Laboratory data

| composition | Pockels coefficient [pm/V], measured |
|---|---|
| LiNbO3 (R3c, at 633 nm, r22, clamped, congruent composition) | 3.4 |
| LiNbO3 (at 633 nm, r13, clamped and unclamped equal, absolute value, congruent, 1.5 mol% ZrO2) | 7.8 |
| ZnS (P63mc, wurtzite, r33) | 1.8 |
| HgS (at 633 nm, cinnabar, r11, unclamped) | 3.1 |
| KH2AsO4 (at 535 nm, tetragonal, r63, unclamped, 293 K) | 8.7 |
| Sr0.75Ba0.25Nb2O6 (at 633 nm, 4mm, r13, unclamped) | 66 |
| RbH2PO4 (r41, unclamped, 298 K) | 9.1 |
| InP (at 1060 nm, cubic (-43m), r41, unclamped) | -1.3 |
| LiIO3 (at 633 nm, α, r33, unclamped) | 4.2 |
| Ba2NaNb5O15 (r51, clamped) | 95 |
| LiTaO3 (at 633 nm, trigonal 3m, r51, clamped (high frequency)) | 20 |
| LiNbO3 (r22, 298 K) | 3.4 |
| LiNbO3 (trigonal 3m, r13) | 8.6 |
| ZnTe (F-43m, zinc blende) | 4 |
| LiNbO3 (at 632.8 nm, 3m, r51, unclamped, congruent Li/Nb=0.972) | 34 |
| HgS (at 630 nm, cinnabar, r11) | 3.1 |
| LiTaO3 (at 633 nm, r22, unclamped (low frequency)) | -0.2 |
| Bi12SiO20 (at 632.8 nm, sillenite, r41) | 5 |
| ZnS (at 550 nm) | 2.1 |
| Pb0.88La0.12(Zr0.4Ti0.6)0.97O3 (ceramic, effective r_c) | 120 |
| GaAs (r41, clamped) | 1.2 |
| Sn2P2S6 (at 632.8 nm, r11 (r111), unclamped, 298 K) | 174 |
| BaTiO3 (tetragonal, r42, unclamped, flux-grown, 293 K) | 1640 |
| BaTiO3 (P4mm, at 546 nm, tetragonal perovskite, r51, unclamped) | 1640 |